Reported measurements

## Ni (4.2 K)
Experimental results
saturation magnetisation: 0.665 T